Measured properties

CuBr (at 10600 nm, cubic, d14) by measurement -> second-harmonic coefficient 8 pm/V
KNbO3 (d33) by measurement -> second-harmonic coefficient 21 pm/V
RbH2AsO4 (at 694.3 nm, d36) by measurement -> second-harmonic coefficient 0.39 pm/V
CdSe (d31) by measurement -> second-harmonic coefficient 19 pm/V